GaSb (relatively pure samples, Hall, 300 K) | lab-measured | hole mobility 1624 cm²/(V s)
GaN (film, 5e+13 carriers per cm³, cubic, p-type, not intentionally doped, Hall, 298 K) | lab-measured | hole mobility 350 cm²/(V s)
Si (4e+20 carriers per cm³, p-type, heavily doped) | lab-measured | hole mobility 24 cm²/(V s)
C (Fd-3m, diamond, natural, high-resistivity, drift) | lab-measured | hole mobility 2100 cm²/(V s)
SnSe | lab-measured | hole mobility 100 cm²/(V s)
GaSb (F-43m, zincblende, acceptor density about 1e17 cm-3, 300 K) | lab-measured | hole mobility 880 cm²/(V s)
GaSe (P63/mmc, hexagonal, along c) | lab-measured | hole mobility 210 cm²/(V s)
ZnS (film, p-type, highest reported) | lab-measured | hole mobility 86 cm²/(V s)
SiC (P63mc, 1e+18 carriers per cm³, 4H, approximate value) | lab-measured | hole mobility 20 cm²/(V s)
GaAs (1e+17 carriers per cm³, p-type, carriers is doping concentration, 298 K) | lab-measured | hole mobility 300 cm²/(V s)
Bi0.96Pb0.04CuSe0.9Te0.1O (polycrystal, 1.5e+20 carriers per cm³, Hall, 300 K) | lab-measured | hole mobility 11 cm²/(V s)
GaAs (F-43m, zincblende, carrier density below 1e15 cm-3, 300 K) | lab-measured | hole mobility 400 cm²/(V s)
Se (metallic) | lab-measured | hole mobility 5 cm²/(V s)
Cd0.8Zn0.2Te (300 K) | lab-measured | hole mobility 120 cm²/(V s)
CuIn3Te5 (F-43m, 3e+15 carriers per cm³, sphalerite, Hall, 300 K) | lab-measured | hole mobility 0.1 cm²/(V s)
GaAs (F-43m, zincblende, highest reported value, Hall, 300 K) | lab-measured | hole mobility 420 cm²/(V s)